Reported measurements

[experimental] Ge (Fd-3m, diamond, heavy holes, 4.2 K): hole mass = 0.28 m_e
[experimental] InAs (density-of-states, 300 K): hole mass = 0.41 m_e